formula	unit cell (lab-measured)
Bi (polycrystal, 293 K)	a = 4.546 Å, c = 11.863 Å
W3P (I-4, Fe3P type)	a = 9.89 Å, c = 4.808 Å
LiAl6(Si7Al)O20(OH)10 (lunijianlaite, hexagonal axes)	a = 5.085 Å, c = 23.367 Å
GaTi5Sb2 (tetragonal)	a = 10.642 Å, c = 5.327 Å
MgGeO3 (clinopyroxene)	a = 9.64 Å, b = 8.978 Å, c = 5.173 Å
Rb2LiTmCl6 (Fm-3m, elpasolite (cubic K2NaAlF6 type))	a = 10.296 Å
CaPd2P2 (I4/mmm, powder, ThCr2Si2 type)	c = 9.659 Å
TmNiBN (tetragonal)	a = 3.441 Å, c = 7.507 Å